Values from experiment

[measured] Hg3(CO3)(OH)(H2O)2 (Pbca, at 640 nm, peterbaylissite, R1, lower-reflectance polarisation): reflectance = 10.8 %
[measured] Al (film, at 200 nm): reflectance = 92.8 %
[measured] TiO2 (P42/mnm, at 420 nm, rutile, maximum): reflectance = 26 %
[measured] Ni3S2 (at 650 nm, heazlewoodite): reflectance = 56.5 %
[measured] Au (at 546 nm, polished mineral surface, in air): reflectance = 78 %
[measured] PbSe (at 10420 nm): reflectance = 42 %
[measured] Cr (at 4000 nm, commercial crystalline Cr or Cr layers on polished steel, approximate): reflectance = 87 %
[measured] Sn (at 589 nm): reflectance = 82.5 %
[measured] Pb9As13S28 (P21, at 580 nm, liveingite, R2, maximum for polarised light): reflectance = 38.5 %
[measured] Ag (at 800 nm, freshly prepared polished mirror): reflectance = 96.3 %
[measured] CuS (P63/mmc, at 546 nm, covellite, along c): reflectance = 24.3 %
[measured] NH4Cl (at 33000 nm, solid, residual-ray band): reflectance = 3.1 %